Measured properties

Experiments find that Al (293 K) has an elastic constant C11 of 112 GPa.
Experiment gives ZnO (P63mc, wurtzite) an elastic constant C11 of 209 GPa.
Experiment gives InAs (cubic, 293 K) an elastic constant C11 of 83 GPa.
Experiment gives Ag (Fm-3m, A1, adiabatic, 298 K) an elastic constant C11 of 124 GPa.
Experiment gives C (Fd-3m, diamond, 72.9 K) an elastic constant C11 of 1090 GPa.
Experiment gives Ag (Fm-3m, fcc, 100 K) an elastic constant C11 of 130 GPa.
Experiments find that H2O (ice I, 257 K) has an elastic constant C11 of 14 GPa.
Experiments find that Y (hexagonal, 400 K) has an elastic constant C11 of 76 GPa.
Experiments find that Ti0.47V0.53 (β) has an elastic constant C11 of 168 GPa.
Experiment gives Al (77.2 K) an elastic constant C11 of 122 GPa.
Experiment gives RbMnF3 (298 K) an elastic constant C11 of 116 GPa.
Experiments find that Al72Pd19.5Mn8.5 (icosahedral quasicrystal) has an elastic constant C11 of 218 GPa.
Experiments find that Cu0.9519Al0.0481 has an elastic constant C11 of 166 GPa.
Experiment gives EuTe (Fm-3m, 77.6 K) an elastic constant C11 of 94 GPa.
Experiments find that MgSiO3 (enstatite, 298 K) has an elastic constant C11 of 225 GPa.
Experiment gives KCl an elastic constant C11 of 39 GPa.